Values from experiment

Experiments find that Tb0.4Dy0.5Er0.1Co2 (Fd-3m, MgCu2 type, first-order transition) has a Curie temperature of 168 K.
Experiments find that Cr5S6 (ferrimagnetic, further transformation at 158 K) has a Curie temperature of 305 K.
Experiments find that Ni3Mn (fcc, atomically disordered) has a Curie temperature of 132 K.
Experiment gives La0.7Sr0.3Mn0.9Ti0.1O3 a Curie temperature of 236 K.
Experiments find that CoVSb (F-43m, C1_b half-Heusler) has a Curie temperature of 58 K.
Experiments find that Sm2Fe17N3 (magnetic phase of anisotropic bonded magnet) has a Curie temperature of 747 K.
Experiment gives CoPt (Fm-3m, A1, disordered) a Curie temperature of 850 K.
Experiments find that MnCoGe (Pnma, TiNiSi type, approximate) has a Curie temperature of 345 K.
Experiments find that Gd (hcp) has a Curie temperature of 293 K.
Experiments find that Ni2Mn0.75Cu0.25Ga (coincides with martensitic transition) has a Curie temperature of 317 K.
Experiments find that Sr2CrOsO6 (R-3) has a Curie temperature of 725 K.
Experiments find that MnRhAs (powder, onset of ferromagnetic component on cooling; antiferromagnetic again below 156.9 K) has a Curie temperature of 190 K.